Values from experiment

compound	heat capacity (lab-measured) [J/(mol K)]
AlN (276 K)	27.4